By experiment, one obtains for FeSe (P4/nmm, PbO type (B10), low-temperature form) a unit cell of a = 3.77 Å, c = 5.53 Å. By experiment, one obtains for RhSn (P213, FeSi type (B20)) a unit cell of a = 5.13 Å. Measurements on MgO (Fm-3m, rock salt) yield a unit cell of a = 4.2 Å. Measurements on ZrAs2 (orthorhombic) yield a unit cell of a = 6.8 Å, b = 9.02 Å, c = 3.68 Å. Measurements on NiSO4(H2O) (powder, monoclinic, A2/a setting, 293 K) yield a unit cell of a = 7.4 Å, b = 7.59 Å, c = 6.83 Å. By experiment, one obtains for Sr2CuO3 (I4/mmm, oxygen content 3+δ) a unit cell of a = 3.76 Å, c = 12.55 Å. Measurements on ZnS (12R) yield a unit cell of a = 3.82 Å, c = 37.44 Å. Measurements on Ni1.52Co0.05Fe0.09Mg0.34SiO4 (olivine, natural specimen) yield a unit cell of a = 4.73 Å, b = 10.18 Å, c = 5.94 Å. Measurements on Ni (P63/mmc, α, hcp, 298 K) yield a unit cell of a = 2.5 Å, c = 4.09 Å. By experiment, one obtains for BaBi0.05Pb0.95O3 (ceramic, perovskite, pseudo-monoclinic cell, pseudo-monoclinic perovskite subcell, a = c, 293 K) a unit cell of a = 4.28 Å, b = 4.26 Å, c = 4.28 Å. Measurements on KOsNBr4(H2O)2 yield a unit cell of a = 9.53 Å. Measurements on ZrBr3 (P63/mcm) yield a unit cell of a = 6.73 Å, c = 6.3 Å. By experiment, one obtains for Sm (P63/mmc, β, hcp, phase stabilized by impurities, 723 K) a unit cell of a = 3.66 Å, c = 5.84 Å. By experiment, one obtains for Hg3S2Cl2 (cubic) a unit cell of a = 8.94 Å. By experiment, one obtains for SrBi2Ta1.95W0.05O9 (ceramic, sintered at 1200 C) a unit cell of a = 5.53 Å, b = 5.52 Å, c = 25.11 Å. Measurements on CaRuO3 (post-perovskite (CaIrO3 type)) yield a unit cell of a = 3.12 Å, b = 9.83 Å, c = 7.3 Å.